CoSi2 (Fm-3m, film, CaF2 type, epitaxial film on Si) by measurement -> resistivity 10 μΩ cm
SnAu (298 K) by measurement -> resistivity 8 μΩ cm
SN (polymeric (SN)x, conductivity along high-conductivity axis, along chain axis, 298 K) by measurement -> resistivity 555.6 μΩ cm
Pt (approximate conductivity) by measurement -> resistivity 10.6 μΩ cm
Cu (not hard-drawn) by measurement -> resistivity 1.75 μΩ cm
Au (film, electrodeposited) by measurement -> resistivity 2.19 μΩ cm
Y (hexagonal, 300 K) by measurement -> resistivity 60.2 μΩ cm
Cu0.4802Ni0.5198 (273 K) by measurement -> resistivity 50.19 μΩ cm
Al (given as conductivity) by measurement -> resistivity 2.75 μΩ cm
In (ideal part, residual resistivity excluded; mean over directions, 273 K) by measurement -> resistivity 8.2 μΩ cm
WSi2 by measurement -> resistivity 38 μΩ cm
Th (ideal, residual resistivity subtracted, 273 K) by measurement -> resistivity 13 μΩ cm
Lu (along a, 298 K) by measurement -> resistivity 75.6 μΩ cm
Fe (polycrystal, conductivity, annealed, 298 K) by measurement -> resistivity 10 μΩ cm
Pu (γ, face-centred orthorhombic, 573 K) by measurement -> resistivity 110 μΩ cm
Pt (commercially pure metal, 293 K) by measurement -> resistivity 10.58 μΩ cm
Pd (conductivity, phonon-limited (ideal) part, 300 K) by measurement -> resistivity 10.5 μΩ cm
Cd (293 K) by measurement -> resistivity 7.42 μΩ cm
Ag0.9872Sn0.0128 (293.75 K) by measurement -> resistivity 6.43 μΩ cm
Rh17S15 (300 K) by measurement -> resistivity 195 μΩ cm
Cu0.935Ni0.065 (nominal composition, converted from wt%) by measurement -> resistivity 9.93 μΩ cm
HfC (298 K) by measurement -> resistivity 39 μΩ cm
Ca24Al28O64 (I-43d, 2.3e+21 carriers per cm³, C12A7:e- electride, cubic, electrical conductivity, fully electron-doped electride) by measurement -> resistivity 666.7 μΩ cm
Al73Mn27 (T-phase, electrical conductivity, 298 K) by measurement -> resistivity 5080 μΩ cm